compound, source, density [g/cm³]
"Am (α, double hcp, 298 K)", measured, 13.671
Zn (273 K), measured, 7